Researchers measured Ag (film, 298 K) and found that its electron mean free path is 52 nm.
When CoSi2 (film, electrons at Fermi level, 300 K) is measured, the electron mean free path is 8.5 nm.